Nd4Al2O9 | lab-measured | unit cell a = 7.72 Å, b = 10.85 Å, c = 11.31 Å
GdScO3 (film, orthorhombic, epitaxial twinned film on SrTiO3(100)) | lab-measured | unit cell c = 7.88 Å
EuC6 (P63/mmc, first-stage intercalation compound, hexagonal) | lab-measured | unit cell a = 4.31 Å
Al(OH)SO4(H2O)5 (rostite) | lab-measured | unit cell a = 11.18 Å, b = 13.04 Å, c = 10.88 Å
ThPd (FeB type) | lab-measured | unit cell a = 7.25 Å, b = 4.57 Å, c = 5.86 Å
TaCr2 (Fd-3m, C15) | lab-measured | unit cell a = 6.98 Å
NaMnPO4 (maricite type, Pmnb setting) | lab-measured | unit cell a = 6.9 Å, b = 9.09 Å, c = 5.11 Å
Ti (α (hcp), 298 K) | lab-measured | unit cell a = 2.94 Å, c = 4.67 Å
Mg2PdO4 (Fd-3m, inverse spinel, impure sample) | lab-measured | unit cell a = 8.5 Å
NdRh2Ge2 (I4/mmm, CeAl2Ga2 type) | lab-measured | unit cell a = 4.14 Å, c = 10.41 Å
EuThF6 (P-3c1, LaF3 type) | lab-measured | unit cell a = 7.12 Å, c = 7.36 Å
NdMnO3 (orthorhombic) | lab-measured | unit cell a = 5.41 Å, b = 5.83 Å, c = 7.55 Å